## Fe (Im-3m, ferrite (bcc), 293 K)
Measured results
Young's modulus: 211 GPa